Reported measurements

Na0.475K0.475Li0.05Nb0.95Ta0.05O3 (ceramic, sintered with 1 mol% Li2O) | measured | piezoelectric coefficient d33 250 pC/N